When Mn1.82Al1.86Mg0.24Fe0.09Si0.98O5(OH)4 (P63, kellyite) is measured, the unit cell is a = 5.44 Å, c = 14.04 Å.

When CuPd (CsCl type) is measured, the unit cell is a = 2.99 Å.

When Al68.5Pd20Ru11.5 (1/0 cubic approximant, doubled cubic cell) is measured, the unit cell is a = 15.5 Å.

Researchers measured Be (hcp) and found that its unit cell is a = 2.28 Å, c = 3.58 Å.

When Mg2Cu (powder, orthorhombic, nanocrystalline, mechanically alloyed and annealed) is measured, the unit cell is a = 9.12 Å, c = 5.27 Å.

When Na2.00K0.81Ca2.38Mg0.71Sr0.03Ba0.01Al8.81Fe0.53Si38.63O96(H2O)30.19 (mordenite, natural hydrated mineral, analysed composition) is measured, the unit cell is a = 18.14 Å, b = 20.5 Å, c = 7.52 Å.

When CaC2 (tetragonal) is measured, the unit cell is a = 3.87 Å, c = 6.37 Å.

Researchers measured Pb6.2Ba0.4(UO2)14O19(OH)4(H2O)12 (wölsendorfite) and found that its unit cell is a = 14.13 Å, b = 13.88 Å, c = 55.97 Å.

Researchers measured LiSrNb2O6F (I4/mmm, Dion-Jacobson) and found that its unit cell is a = 3.83 Å, c = 20.84 Å.

Researchers measured Rh2O3 (R-3c, D5_1 type (corundum)) and found that its unit cell is a = 5.11 Å, c = 13.83 Å.

When Mn1.03Pd0.97 (P4/mmm, CuAuI type, face-centred tetragonal cell, 298 K) is measured, the unit cell is a = 4.07 Å, c = 3.59 Å.

Researchers measured V5Re4Ir (Pm-3m, CsCl type) and found that its unit cell is a = 3.03 Å.

When MnAu3 (face-centred tetragonal substructure, substructure cell of a complicated superstructure) is measured, the unit cell is a = 4.11 Å, c = 3.99 Å.

When La(Mg0.5Ti0.5)O3 (perovskite type) is measured, the unit cell is a = 3.93 Å.

Researchers measured Zn2P4O12(H2O)8 (triclinic cell) and found that its unit cell is a = 8.61 Å, b = 7.14 Å, c = 7.11 Å.

Researchers measured RbIO3 (perovskite, cubic perovskite cell) and found that its unit cell is a = 4.53 Å.